Experimental results

- Fe (for V, 1210 to 1607 K): activation energy of diffusion (measured) 2.83 eV
- SiC (P63mc, 6H, during high-temperature Al ion implantation, low-concentration tail region, above 1500 C, for Al): activation energy of diffusion (measured) 1.76 eV
- Fe3O4 (polycrystal, magnetite, spinel, for Fe, 1023 to 1273 K): activation energy of diffusion (measured) 2.385 eV
- W (bcc, for W): activation energy of diffusion (measured) 6.6 eV
- Si (negative-vacancy component, scales with n/ni, for As): activation energy of diffusion (measured) 4.05 eV
- Si (for H, 300 to 973 K): activation energy of diffusion (measured) 0.56 eV
- Fe (lattice diffusion, for H, 327 to 770 K): activation energy of diffusion (measured) 0.06938 eV
- Ni (for H, 670 to 1270 K): activation energy of diffusion (measured) 0.409 eV
- NaCl (doped with 600 ppm Ca, for Ca, 633 to 773 K): activation energy of diffusion (measured) 0.87 eV
- K (low-temperature term of two-exponential fit, for K): activation energy of diffusion (measured) 0.386 eV
- Si (interstitial diffusion, for He): activation energy of diffusion (measured) 1.26 eV
- Si (intrinsic, steady-state, for B): activation energy of diffusion (measured) 3.5 eV
- TiO2 (P42/mnm, powder, rutile, extrinsic, 100-200 ppm Al2O3, average over axes, for O): activation energy of diffusion (measured) 2.6019 eV
- Cu (approximate value, high temperatures, for H): activation energy of diffusion (measured) 0.4 eV
- CdSe (for Ag, 295 to 673 K): activation energy of diffusion (measured) 0.53 eV
- CsCl (for Cl, 763 to 883 K): activation energy of diffusion (measured) 1.56 eV
- Al (lattice diffusion, for Al): activation energy of diffusion (measured) 1.4 eV
- Cu (at 0.75-0.99 of melting point, for Ni): activation energy of diffusion (measured) 2.46 eV
- Si (intrinsic doping, inert-ambient term, for B, 1113 to 1473 K): activation energy of diffusion (measured) 3.87 eV
- GaAs (for S, 1173 to 1473 K): activation energy of diffusion (measured) 2.6 eV
- SiO2 (amorphous, film, thermally grown film, Na+ drift, trapping excluded, for Na, 301 to 433 K): activation energy of diffusion (measured) 0.63 eV
- Si (interstitial diffusion, intrinsic Si, for Co, 973 to 1373 K): activation energy of diffusion (measured) 0.37 eV
- FeO (Fm-3m, polycrystal, wüstite, for Fe, 970 to 1270 K): activation energy of diffusion (measured) 1.34 eV
- Nb (bcc, for Nb): activation energy of diffusion (measured) 3.64 eV
- Si (for Bi): activation energy of diffusion (measured) 3.85 eV
- SiC (F-43m, polycrystal, 3C, for Si, 2123 to 2573 K): activation energy of diffusion (measured) 9.45 eV
- GaAs (for Cu, 1073 to 1273 K): activation energy of diffusion (measured) 0.6 eV
- Bi2Te3 (for Sn, 533 to 773 K): activation energy of diffusion (measured) 0.5 eV
- Si (amorphous, film, a-Si:H, 4.4 at.% H, p-type, 1e-2 B2H6/SiH4 in gas, grown in He-diluted silane, for H): activation energy of diffusion (measured) 1.29 eV
- CsCl (β, for Cl, 553 to 733 K): activation energy of diffusion (measured) 1.27 eV
- Fe (Im-3m, bcc, for C): activation energy of diffusion (measured) 0.907 eV
- Si (for Al): activation energy of diffusion (measured) 3 eV